Reported measurements

formula	Schottky barrier for electrons (experimental) [eV]
GaAs ((100) face, effective, 0.1 V reverse bias, n-type, HCl-treated surface, NH4OH step first, with Ni)	0.76
GaAs ((100) face, MBE c(2x8) surface, with Al)	0.76
GaN (n-type, with Pt)	1.04
GaP ((110) face, n-type, with Au)	1.41
GaAs ((100) face, 3e+15 carriers per cm³, n-type, MBE-grown, no Ga interlayer, with Sb)	0.8
Si (n-type Si, with RhSi)	0.75
Si ((100) face, n-type, zero-field barrier, contact annealed at 1023 K for 1 h, with TiSi2, 183 to 298 K)	0.6
Si (n-type Si, silicide is Si-deficient ErSi2-x, with ErSi2)	0.28
GaAs ((110) face, 1e+17 carriers per cm³, n-type, metal deposited as preformed clusters, Fermi level below CBM, with Co)	0.32
SiC (P63mc, 6H, with Ti)	0.97
Si (n-type, low doping, with WSi2)	0.67
GaAs (film, 1e+16 carriers per cm³, MOCVD-grown GaAs, metal deposited in UHV, with Mg)	0.62
Si ((111) face, n-type, not corrected for image-force lowering, with Au)	0.8
SiO2 (amorphous, film, metal-SiO2-Si(100) tunnel diodes, oxide 2-4 nm, mean value, with Ni)	3.6
ZnO ((0001) face, chemically cleaned, air-exposed, highest value, with Ag)	1.08
Si ((100) face, epitaxial interface, Co rich, with CoSi2)	0.67
Si (n-type; C54 TiSi2, with TiSi2)	0.58
SiC (P63mc, film, (0001) face, 4H, n-type, as deposited, non-ideal diode (ideality factor 1.35), with Pd)	0.71
Ge (n-type; average where reported values spread, with Ir, 300 K)	0.42
GaAs ((100) face, sputtered and/or annealed clean surface, with Au)	0.9
SiC (P63mc, (0001) face, 4H, n-type, annealed at 500 C, ideality 1.03, with Ti)	0.99
SiC (film, 4H, n-type epilayer grown at C/Si = 0.9, ideality factor 1.008, with Ni, 298 K)	1.629
InP ((110) face, n-type, chemically etched surface, ideality factor 1.29, with In, 183 K)	0.32
Si (n-type Si, with CoSi)	0.65
GaAs (n-type, no heat treatment, ideality factor 1.01, with Au)	0.85
ZnO (film, N-doped, Zn-polar, grown at 300 C, with Au)	0.69
GaAs (n-type, after 800 C 10 s anneal, with WN)	0.95
GaAs (clean GaAs surface, with Ti)	0.83
ZnO ((0001) face, Zn-terminated, n-type, with Ir)	0.54
GaAs ((100) face, n-type, no interlayer, with Ag)	0.89
SiC (P63mc, 6H, n-type, with Au)	1.95
Si ((111) face, flat-band barrier, vacuum-cleaved surface, with Ni)	0.74